Reported measurements

- CaO (isotropic average from elastic moduli, 300 K): longitudinal speed of sound (experimental) 8.094 km/s
- LiCl (Fm-3m, polycrystal, NaCl structure, derived from elastic constants and density, VRH average): longitudinal speed of sound (experimental) 5.26 km/s
- SiO2 (amorphous, fused quartz): longitudinal speed of sound (experimental) 5.954 km/s
- MgSiO3 (ilmenite, isotropic average from elastic moduli, 298 K): longitudinal speed of sound (experimental) 10.1 km/s
- Mg2SiO4 (Pnma, polycrystal, α (olivine), 298 K): longitudinal speed of sound (experimental) 8.51 km/s
- PbMoO4 (tetragonal, along [100], 293 K): longitudinal speed of sound (experimental) 3.98 km/s
- GaAs: longitudinal speed of sound (experimental) 5.12 km/s
- Na (Im-3m, bcc, along [001]): longitudinal speed of sound (experimental) 3.07 km/s
- C (diamond, along [100], 293 K): longitudinal speed of sound (experimental) 17.5 km/s
- SrCl2 (Fm-3m, fluorite, isotropic Hill average from single-crystal elastic constants, 300 K): longitudinal speed of sound (experimental) 4.152 km/s
- Be3Al2Si6O18 (P6/mcc, beryl, sample of density 2.698 g/cm3, Hill average from single-crystal elastic constants, 298 K): longitudinal speed of sound (experimental) 10.308 km/s
- ZnS (F-43m, sphalerite): longitudinal speed of sound (experimental) 5.36 km/s
- BaF2 (Fm-3m, polycrystal, fluorite): longitudinal speed of sound (experimental) 4.35 km/s
- Mn3Al2Si3O12 (garnet, Hill average of single-crystal constants, 298 K): longitudinal speed of sound (experimental) 8.414 km/s
- CuI (F-43m, zincblende, Hill average of single-crystal constants, 300 K): longitudinal speed of sound (experimental) 2.797 km/s
- K2Ca2Mg(SO4)4(H2O)2 (polycrystal, polyhalite, pore-free evaporite rock, mean value): longitudinal speed of sound (experimental) 5.3 km/s
- Ru (298 K): longitudinal speed of sound (experimental) 6.534 km/s
- Be4B (ceramic, contains BeO and BeB2 impurities, some porosity): longitudinal speed of sound (experimental) 12.75 km/s
- RbBr (Fm-3m, polycrystal, B1): longitudinal speed of sound (experimental) 2.58 km/s
- La2CuO4 (orthorhombic, average derived from single-crystal elastic constants): longitudinal speed of sound (experimental) 5.05 km/s
- SiO2 (quartz, X-cut, along a): longitudinal speed of sound (experimental) 5.75 km/s
- Zn: longitudinal speed of sound (experimental) 4.07 km/s
- NbO2 (tetragonal, Hill average from single-crystal constants, 298 K): longitudinal speed of sound (experimental) 7.877 km/s
- Si0.65H0.35 (amorphous, film, a-Si:H, about 35 at% H, deposited at 300 K): longitudinal speed of sound (experimental) 7.4 km/s